Reported measurements

When NaCu5S3 (hydrothermally synthesised, diffuse reflectance) is measured, the optical gap is 0.49 eV. When CuGaS2 (300 K) is measured, the optical gap is 2.43 eV. Researchers measured Bi12GeO20 (approximate absorption edge) and found that its optical gap is 3.0 eV. Researchers measured ZnO (P63mc, film, wurtzite, direct, doped 2 at.% Ta, sputtered at 275 C, optical absorption) and found that its optical gap is 3.44 eV.